MgGa2O4 (Fd-3m, spinel) by measurement -> unit cell a = 8.278 Å
K2MoO4 (P-3m1, trigonal) by measurement -> unit cell a = 6.26 Å, c = 7.89 Å